formula, source, thermal conductivity [W/(m K)]
Mg0.98Fe0.02SiO3 (enstatite), experimental, 4.4